Laboratory data

By experiment, one obtains for MgAl2O4 (spinel) a Young's modulus of 293 GPa.

Measurements on Au5Sn yield a Young's modulus of 62 GPa.

Measurements on Ta (polycrystal, bcc, sintered, unalloyed) yield a Young's modulus of 185 GPa.

Measurements on Ni (polycrystal, constant magnetic field H) yield a Young's modulus of 200 GPa.